- KYGeS4 (monoclinic, 115 K): unit cell (experimental) a = 6.42 Å, b = 6.6 Å, c = 8.49 Å
- CdSb6S8I4 (triclinic): unit cell (experimental) a = 8.86 Å, b = 8.91 Å, c = 9.49 Å
- Fe35Ni25Co15Cr20Al5 (polycrystal, fcc, nominal composition, annealed at 900 C for 100 h and 1000 C for 50 h, oxide removed): unit cell (experimental) a = 3.59 Å
- Cs2NaCoF6 (R-3m, 12L elpasolite, Cs2NaCrF6 type): unit cell (experimental) a = 6.24 Å, c = 30.3 Å